Values from experiment

By experiment, one obtains for TeO2 (paratellurite) an elastic constant C66 of 66 GPa.

Measurements on FeGe2 (293 K) yield an elastic constant C66 of 88.7 GPa.